compound, source, Young's modulus [GPa]
Fe (along [111]), lab-measured, 284.2